Reported measurements

formula & method & linear thermal expansion coefficient [10⁻⁶/K] \\
\hline
(Mo0.296Nb0.704)5Si3 (I4/mcm, powder, W5Si3 type, along a, 293 to 673 K) & experiment & 8.5 \\
VC & experiment & 7.3 \\
Be2C (298 to 1073 K) & experiment & 10.4 \\
W (80 K) & experiment & 2.2 \\
AgI (α-, β-AgI, 300 K) & experiment & -1.5 \\
ZrSiO4 (ceramic) & experiment & 4.8 \\
Al2O3 (powder, along a, 293 to 773 K) & experiment & 7.1 \\
La0.18Y1.82O3 (273 to 500 K) & experiment & 6.9 \\
Al2O3 (sapphire, average over crystal directions, 150 K) & experiment & 2.07 \\
CrSi (293 to 1043 K) & experiment & 11.3 \\
Al2O3 (1473 K) & experiment & 9.27 \\
LiAlSi2O6 (β-spodumene, along c, 298 to 873 K) & experiment & 7 \\
NH4NO3 (II, along c, 363 K) & experiment & 50 \\
ScMgAlO4 (along c, 1073 K) & experiment & 12.2 \\
ZrO2 (monoclinic, along c, 1383 K) & experiment & 13.6 \\
Al (99.99% pure, annealed, 293 to 373 K) & experiment & 23.5 \\
Cu (103 K) & experiment & 10.4 \\
CaO (293 to 2273 K) & experiment & 16.29 \\
LiAlO2 (P41212, γ, tetragonal, along c) & experiment & 15 \\
KAlSi3O8 (adularia, along principal axis 2, 313 K) & experiment & 19.06 \\
Al2TiO5 (orthorhombic, along b) & experiment & 19.4 \\
(ZrO2)0.97(Y2O3)0.03 (ceramic, mean up to 1000 C) & experiment & 10.4 \\
Mg2Al4Si5O18 (polycrystal, 298 to 1273 K) & experiment & 2.8 \\
Se (hexagonal, average over crystal axes, 400 K) & experiment & 40.5 \\